Reported measurements

## CdTe (F-43m, zincblende, r41 = r52 = r63)
Experimental results
Pockels coefficient: 6.8 pm/V

## LiTaO3 (trigonal (3m), r13, high frequency (clamped))
Experimental results
Pockels coefficient: 7.9 pm/V

## GaAs (F-43m, zincblende, r41, magnitude, approximate)
Experimental results
Pockels coefficient: 1.4 pm/V

## KH2PO4 (at 546 nm, r41, unclamped (low frequency))
Experimental results
Pockels coefficient: 8.8 pm/V

## Na3Li(CrO4)2(H2O)6 (at 600 nm, r22, unclamped)
Experimental results
Pockels coefficient: 0.77 pm/V

## KTiOAsO4 (r33)
Experimental results
Pockels coefficient: 40 pm/V

## Ba2NaNb5O15 (at 633 nm, orthorhombic mm2, r33, clamped (high frequency))
Experimental results
Pockels coefficient: 29 pm/V

## LiNbO3 (at 3390 nm, trigonal 3m, r33, clamped)
Experimental results
Pockels coefficient: 28 pm/V

## KH2PO4 (at 632.8 nm, r63, clamped, 298 K)
Experimental results
Pockels coefficient: -8.8 pm/V

## LiNbO3 (at 633 nm, trigonal 3m, r51, clamped (high frequency))
Experimental results
Pockels coefficient: 28 pm/V

## LiTaO3 (trigonal, r33)
Experimental results
Pockels coefficient: 30 pm/V

## KIO3 (at 500 nm, r62)
Experimental results
Pockels coefficient: 90 pm/V